Measured properties

composition, source, formation enthalpy [kJ/mol]
NaCl (298 K), experimental, -410